compound, source, refractive index
"Mg(BO2)(OH) (at 589 nm, szaibelyite, middle principal value)", experimental, 1.646
"Mn3Al2(SiO4)3 (at 589 nm, garnet (spessartite))", experimental, 1.81
SrTiO3 (at 434 nm), experimental, 2.5737
"Ca2Mn(AsO4)2(H2O)2 (at 589 nm, greatest principal value)", experimental, 1.751